Laboratory data

By experiment, one obtains for Cd (along c, 173 to 213 K) a linear thermal expansion coefficient of 56.7 10⁻⁶/K.
Measurements on Yb3Al5O12 (Ia-3d, garnet) yield a linear thermal expansion coefficient of 8.6 10⁻⁶/K.
By experiment, one obtains for Hg (solid, in the basal plane, 133 K) a linear thermal expansion coefficient of 36 10⁻⁶/K.
Measurements on SrO (Fm-3m, rock salt) yield a linear thermal expansion coefficient of 14.2 10⁻⁶/K.
Measurements on Ge (cubic) yield a linear thermal expansion coefficient of 6.1 10⁻⁶/K.
By experiment, one obtains for Ag2S (P21/c, powder, acanthite, average over directions, one third of volume expansion, 300 K) a linear thermal expansion coefficient of 18.4 10⁻⁶/K.
By experiment, one obtains for BN (P63mc, w-BN (wurtzite), along c, 573 K) a linear thermal expansion coefficient of 2.6 10⁻⁶/K.
Measurements on Pt0.85Ir0.15 (composition given as 15% Ir) yield a linear thermal expansion coefficient of 8.1 10⁻⁶/K.
By experiment, one obtains for Ca0.8Mg1.2Si2O6 (clinopyroxene, along a, 143 to 973 K) a linear thermal expansion coefficient of 8.5 10⁻⁶/K.
Measurements on Li (recommended value, 400 K) yield a linear thermal expansion coefficient of 53 10⁻⁶/K.
Measurements on Cu (polycrystal, annealed wire, 293 K) yield a linear thermal expansion coefficient of 16.8 10⁻⁶/K.
Measurements on TlAl(SO4)2(H2O)12 (293 to 323 K) yield a linear thermal expansion coefficient of 13.1 10⁻⁶/K.